formula, source, bond length [Å]
"Fe (bcc, for Fe-Fe, 298 K)", lab-measured, 2.5
"LiN3(H2O) (P63/mcm, for Li-N)", lab-measured, 2.226
"CoAs3 (cubic CoAs3 type, shorter edge of As4 ring, for As-As)", lab-measured, 2.46
"Sr1.9Eu0.1Si5N8 (Pmn21, mean, Si2 site, for Si-N)", lab-measured, 1.745
"FeSi2 (tetragonal FeSi2 type, for Fe-Si)", lab-measured, 2.31
"NdFe12B6 (shortest Fe-Fe, Fe 16(h) site, for Fe-Fe)", lab-measured, 2.38
"Na2Fe(SO4)2(OH)(H2O) (metasideronatrite, mean over FeO6 octahedron, for Fe-O)", lab-measured, 2.008
"Ca(Ca0.67Mn0.33)(SiO3OH)(OH) (poldervaartite, average over Ca polyhedra, Mn partly on Ca sites, for Ca-O)", lab-measured, 2.413
"SiO2 (high quartz (β-quartz), for Si-O, 873 K)", lab-measured, 1.62
"Ga (β (metastable), for Ga-Ga)", lab-measured, 2.68
"NiSO4(H2O)7 (mean of six in MeO6 octahedron, for Ni-O)", lab-measured, 2.03
"Rb4Mo18Se20 (R-3, within Mo(2) triangle, for Mo-Mo)", lab-measured, 2.674
"Mn (α, for Mn-Mn, 293 K)", lab-measured, 2.24
"P4O6S4 (tetragonal crystal, for P-S)", lab-measured, 1.85
"PrBO3 (Pnma, λ, aragonite-type, average in BO3 groups, for B-O, 298 K)", lab-measured, 1.372
"Nb6Cl14 (average M-M distance within the M6 cluster, for Nb-Nb)", lab-measured, 2.915